Laboratory data

Task: give the experimental result for Ca3Si(OH)6(SO4)(CO3)(H2O)12 (at 589 nm, thaumasite).
Answer: refractive index 1.504

Q: What refractive index has been measured for CaZn11(UO2)(CO3)3(OH)20(H2O)4 (at 589 nm, znucalite, middle principal value)?
A: 1.6.

Q: What refractive index has been measured for SiO2 (at 589 nm, low tridymite, least principal value)?
A: 1.47.

Task: give the experimental result for CaSiO3 (at 589 nm, parawollastonite (wollastonite-2M), greatest principal value).
Answer: refractive index 1.632

Task: give the experimental result for SiO2 (at 718.9 nm, quartz, absolute index (relative to vacuum), in the basal plane, 578 K).
Answer: refractive index 1.5386

Task: give the experimental result for C (Fd-3m, diamond).
Answer: refractive index 2.41

Task: give the experimental result for Pt (at 640 nm, normal incidence).
Answer: refractive index 1.99

Task: give the experimental result for C (diamond, visible).
Answer: refractive index 2.419

Q: What refractive index has been measured for Ca2Al2FeSi3O12(OH) (P21/m, at 589 nm, epidote, middle principal value)?
A: 1.768.

Task: give the experimental result for HfO2 (film, near-infrared).
Answer: refractive index 1.95

Q: What refractive index has been measured for K2MnV4O12 (P21/c, at 589 nm, ronneburgite, middle principal value)?
A: 1.96.

Task: give the experimental result for LiAlSi2O6 (C2/c, at 589 nm, spodumene, least principal value).
Answer: refractive index 1.65

Task: give the experimental result for Bi4Ge3O12 (scintillator, emission peak 480 nm).
Answer: refractive index 2.15

Task: give the experimental result for KI (at 589 nm).
Answer: refractive index 1.667

Q: What refractive index has been measured for RbBr (at 10000 nm, cubic)?
A: 1.525.

Q: What refractive index has been measured for Zr0.75Y0.4Pr0.1O2.25 (Fm-3m, at 582 nm, cubic fluorite, as grown, before vacuum annealing)?
A: 2.1.

Task: give the experimental result for NaBF4 (at 589 nm, ferrucite, middle principal value).
Answer: refractive index 1.3012

Task: give the experimental result for LiNbO3 (at 1600 nm, grown from stoichiometric melt, Li/Nb about 1.0, in the basal plane, 293 K).
Answer: refractive index 2.2113

Task: give the experimental result for (NH4)2Ru(NO)(OH)Cl4 (middle principal value).
Answer: refractive index 1.779

Q: What refractive index has been measured for SiO2 (amorphous, film)?
A: 1.44.

Q: What refractive index has been measured for NiF2?
A: 1.56.

Task: give the experimental result for Cu(UO2)2(AsO4)2(H2O)8 (P42/n, at 589 nm, metazeunerite, in the basal plane).
Answer: refractive index 1.65

Task: give the experimental result for Al2O3 (at 590 nm, alpha (corundum), in the basal plane).
Answer: refractive index 1.768

Task: give the experimental result for Ag (at 633 nm).
Answer: refractive index 0.0562